Experimental results

Researchers measured SrPd2Sb2 (P4/nmm, polycrystal, CaBe2Ge2 type, high-Tc (1.9 K) superconducting phase, minor impurity phase present, along c, 298 K) and found that its unit cell is c = 10.668 Å.
Researchers measured TaH0.89 (β, orthorhombic (distorted bcc), cell angle gamma 89.2 deg) and found that its unit cell is a = 4.718 Å, b = 4.768 Å, c = 3.421 Å.
Researchers measured (NH4)2SO4 (beta-K2SO4 type) and found that its unit cell is a = 5.97 Å, b = 10.61 Å, c = 7.78 Å.
Researchers measured ZnTeO3 (orthorhombic) and found that its unit cell is a = 7.36 Å, b = 6.38 Å, c = 12.32 Å.
When Cs0.4Zn0.4Fe1.6F6 (hexagonal tungsten bronze related, monoclinic P21, monoclinic angle gamma = 120.0 deg) is measured, the unit cell is a = 7.474 Å, b = 7.461 Å, c = 7.636 Å.
When Fe0.945O (Fm-3m, wustite, NaCl type) is measured, the unit cell is a = 4.31 Å.
When K2GeF6 (P-3m1) is measured, the unit cell is a = 5.62 Å, c = 4.65 Å.
When Y0.0332U0.9668Be13 is measured, the unit cell is a = 10.254 Å.
When NaAlSi3O8 (low-temperature triclinic albite, natural sample) is measured, the unit cell is b = 12.773 Å.
Researchers measured Na3Ce(PO4)2 (vitusite-(Ce)) and found that its unit cell is a = 14.091 Å, b = 5.357 Å, c = 18.74 Å.
When Ni0.8Co1.2SiO4 (powder, olivine) is measured, the unit cell is a = 4.756 Å, b = 10.239 Å, c = 5.971 Å.
When Cu2SnTe3 (ZnS type) is measured, the unit cell is a = 6.048 Å.
When Rb2TbO3 (powder, low-temperature, Cs2PbO3 type) is measured, the unit cell is a = 10.91 Å, b = 7.39 Å, c = 6.1 Å.
Researchers measured YbFe6Ge6 (P6/mmm, YCo6Ge6 type) and found that its unit cell is a = 5.087 Å, c = 4.037 Å.
When AgBiS2 (Fm-3m, NaCl type, high-temperature form, above 239 C, Ag and Bi random) is measured, the unit cell is a = 5.64 Å.
Researchers measured TmSb (Fm-3m, NaCl type) and found that its unit cell is a = 6.087 Å.
Researchers measured NaSnS2 (trigonal structure) and found that its unit cell is a = 3.69 Å.
When LiCu0.5Mn1.5O4 (spinel, superstructure on octahedral sites) is measured, the unit cell is a = 8.23 Å.
Researchers measured Mo5O14 (P4/mbm, tetragonal, average tetragonal cell due to twinning) and found that its unit cell is a = 23 Å, c = 3.946 Å.
When CaCu(OH)(VO4) (tangeite) is measured, the unit cell is a = 7.44 Å, b = 9.24 Å, c = 5.9 Å.
When PtAs2 (Pa-3, pyrite) is measured, the unit cell is a = 5.957 Å.
When La0.9Ir4Sb10.2Sn1.8 (Im-3, powder, filled skutterudite) is measured, the unit cell is a = 9.285 Å.
Researchers measured Cs2ThO3 (Fm-3m, cubic, NaCl type) and found that its unit cell is a = 5.704 Å.
Researchers measured MgSiO3 (enstatite) and found that its unit cell is a = 18.21 Å, b = 8.81 Å, c = 5.18 Å.